Experimental results

LiMn2O4 by measurement -> density 4.3 g/cm³
ZnS (β, cubic, theoretical density) by measurement -> density 4.1 g/cm³
Pb4(SO4)(CO3)2(OH)2 (leadhillite, specific gravity) by measurement -> density 6.5 g/cm³
CaSiO3 (293 K) by measurement -> density 2.9 g/cm³
CaGa2As2 (trigonal, calculated from X-ray cell, 200 K) by measurement -> density 4.8 g/cm³
Zr2InC (211 MAX phase, theoretical density from lattice parameters) by measurement -> density 7.1 g/cm³
Dy (at STP) by measurement -> density 8.6 g/cm³
Hf(OH)2SO4(H2O) (C2/c) by measurement -> density 3.9 g/cm³
K2WO4(H2O)2 by measurement -> density 3.1 g/cm³
MoC (η, hexagonal) by measurement -> density 9.2 g/cm³
Se (red monoclinic, 293 K) by measurement -> density 4.5 g/cm³
CuBi2O4 (P4/ncc) by measurement -> density 8.6 g/cm³
Pb(Sc0.5Nb0.5)O3 (perovskite-type) by measurement -> density 7.9 g/cm³
ZnAl2O4 (Fd-3m, gahnite (spinel), specific gravity of natural mineral) by measurement -> density 4.5 g/cm³
NiTaB2 by measurement -> density 10 g/cm³
FeS2 (marcasite, specific gravity of natural mineral) by measurement -> density 4.9 g/cm³